Reported measurements

By experiment, one obtains for Ni3Si a Seebeck coefficient of -2 μV/K.

By experiment, one obtains for CuAlO2 (film, 1.2e+18 carriers per cm³, p-type, sputtered, polycrystalline, oxygen annealed 90 min, 298 K) a Seebeck coefficient of 230 μV/K.

Measurements on Sc1.37S2 (298 K) yield a Seebeck coefficient of 10 μV/K.

Measurements on CeFe3.5Co0.5Sb12 (Im-3, polycrystal, 5.7e+21 carriers per cm³, filled skutterudite, p-type, 298 K) yield a Seebeck coefficient of 76 μV/K.

By experiment, one obtains for Al (older Pb reference scale, 300 K) a Seebeck coefficient of -1.7 μV/K.

Measurements on Au (99.99% pure, 473 K) yield a Seebeck coefficient of 2.6 μV/K.

Measurements on NbB2 (298 K) yield a Seebeck coefficient of -3.4 μV/K.

Measurements on Mn (older Pb reference scale, 150 K) yield a Seebeck coefficient of -7 μV/K.

By experiment, one obtains for Cr (273 K) a Seebeck coefficient of 18 μV/K.

Measurements on SrBa7Al16Si30 (1e+21 carriers per cm³, type I clathrate, n-type, 298 K) yield a Seebeck coefficient of -30 μV/K.

By experiment, one obtains for TaGe1.5Si0.5 a Seebeck coefficient of 11 μV/K.

Measurements on W (100 K) yield a Seebeck coefficient of -4.4 μV/K.

Measurements on Mo (1400 K) yield a Seebeck coefficient of 15 μV/K.

By experiment, one obtains for Mo (older Pb reference scale, 200 K) a Seebeck coefficient of 2.5 μV/K.

Measurements on Ga (older Pb reference scale, along [010], 300 K) yield a Seebeck coefficient of 0.56 μV/K.

Measurements on CuAlO2 (film, 4.5e+17 carriers per cm³, delafossite, p-type, sputtered, annealed 60 min, oxygen-excess CuAlO2.05, 300 K) yield a Seebeck coefficient of 141 μV/K.

Measurements on CuGaO2 (film, 1.7e+18 carriers per cm³, delafossite, p-type, c-axis oriented film, 298 K) yield a Seebeck coefficient of 560 μV/K.

By experiment, one obtains for TiC0.81 (298 K) a Seebeck coefficient of -10 μV/K.

Measurements on VC0.79 (cubic) yield a Seebeck coefficient of -5 μV/K.

By experiment, one obtains for Ag42.5In42.5Yb15 (quasicrystal, 298 K) a Seebeck coefficient of 12 μV/K.

Measurements on GeTe (R3m, 7e+20 carriers per cm³, rhombohedral, p-type, carrier density at 300 K, 300 K) yield a Seebeck coefficient of 28 μV/K.

Measurements on HfC yield a Seebeck coefficient of -12 μV/K.

Measurements on Sb2Te3 (1.3e+20 carriers per cm³, p-type, in the basal plane, 298 K) yield a Seebeck coefficient of 69 μV/K.

Measurements on Cu2Te1.025 (p-type, holes 6.5-8.0e20 per cm3, 298 K) yield a Seebeck coefficient of 40 μV/K.

By experiment, one obtains for Li0.001Mn0.999Se (Fm-3m, ceramic, 1e+20 carriers per cm³, NaCl type, p-type, sintered, 300 K) a Seebeck coefficient of 130 μV/K.

Measurements on Sc (298 K) yield a Seebeck coefficient of -9.8 μV/K.

By experiment, one obtains for Cu2GeTe3 (p-type, metallic, 298 K) a Seebeck coefficient of 10 μV/K.

By experiment, one obtains for Nb (273 K) a Seebeck coefficient of -0.2 μV/K.

Measurements on Tl2Ba2CaCu2O8 (Tl-2212, approximate, along c, 298 K) yield a Seebeck coefficient of 30 μV/K.

By experiment, one obtains for Zn (P63/mmc, hcp) a Seebeck coefficient of 2.9 μV/K.

Measurements on LaSi yield a Seebeck coefficient of -4 μV/K.

Measurements on Mo (300 K) yield a Seebeck coefficient of 5.6 μV/K.